Experimental results

According to lab measurements, Cr (at 589.29 nm) has an extinction coefficient of 3.3008.

According to lab measurements, W (at 1000 nm) has an extinction coefficient of 3.5.

According to lab measurements, CrSi2 (film, at 193.7 nm, polycrystalline film) has an extinction coefficient of 1.669.

According to lab measurements, Ge (at 206.6 nm) has an extinction coefficient of 2.774.

According to lab measurements, Sb (at 1500 nm, along c) has an extinction coefficient of 3.9838.

According to lab measurements, CoSi2 (Fm-3m, film, at 517 nm, fluorite, epitaxial MBE film) has an extinction coefficient of 1.586.

In the laboratory, PbS (at 81.57 nm) shows an extinction coefficient of 0.472.

According to lab measurements, Co (polycrystal, at 10000 nm) has an extinction coefficient of 29.5.

In the laboratory, La2O3 (film, at 250 nm) shows an extinction coefficient of 0.001.

In the laboratory, Ge (at 55548 nm) shows an extinction coefficient of 0.00155.

In the laboratory, Cr (at 398 nm, polished bulk mirror) shows an extinction coefficient of 3.659.

According to lab measurements, Pb (at 650 nm) has an extinction coefficient of 3.72.

In the laboratory, Pt (at 10600 nm, 298 K) shows an extinction coefficient of 39.6.

In the laboratory, Pb (film, at 800 nm, 78 K) shows an extinction coefficient of 3.9.

According to lab measurements, InP (at 399.9 nm, 740 K) has an extinction coefficient of 1.9204.

According to lab measurements, Hf (at 476.8 nm, in the basal plane) has an extinction coefficient of 3.22.

According to lab measurements, GaSb (at 633 nm) has an extinction coefficient of 1.38.

According to lab measurements, Cu (film, at 1000 nm, evaporated mirror coating) has an extinction coefficient of 6.272.

In the laboratory, Si (at 800 nm) shows an extinction coefficient of 0.006.

In the laboratory, IrO2 (at 600 nm, along c) shows an extinction coefficient of 1.1.

According to lab measurements, Au ((110) face, at 563.5 nm, electropolished) has an extinction coefficient of 2.54.

In the laboratory, Pt (film, at 668 nm, electrolytically deposited) shows an extinction coefficient of 3.66.

In the laboratory, Ta (at 589 nm) shows an extinction coefficient of 2.16.

According to lab measurements, InP (at 590.4 nm, 300 K) has an extinction coefficient of 0.41166.

In the laboratory, Al (at 436 nm) shows an extinction coefficient of 5.3.

In the laboratory, TiN (at 632.8 nm) shows an extinction coefficient of 1.76.

According to lab measurements, Au (film, at 2.742 nm) has an extinction coefficient of 0.0061.

According to lab measurements, Mn (at 245 nm) has an extinction coefficient of 1.67.

According to lab measurements, KCl (at 33330 nm) has an extinction coefficient of 0.00663.

According to lab measurements, Zn (at 589 nm) has an extinction coefficient of 4.66.

In the laboratory, CeO2 (at 400 nm) shows an extinction coefficient of 0.0004.

According to lab measurements, Zr (at 4762 nm) has an extinction coefficient of 10.2.